Task: give the experimental result for KCl (Fm-3m, NaCl type, for Cl, 803 to 1003 K).
Answer: diffusion prefactor D0 10 cm²/s

Task: give the experimental result for Cr0.112Fe0.115Ni0.773 (polycrystal, for Cr, 1298 to 1548 K).
Answer: diffusion prefactor D0 2.26 cm²/s

Task: give the experimental result for Be (for Cu, in the basal plane, 973 to 1273 K).
Answer: diffusion prefactor D0 0.42 cm²/s

Task: give the experimental result for CoO (chemical diffusion coefficient, for Co, 1073 to 1313 K).
Answer: diffusion prefactor D0 0.00931 cm²/s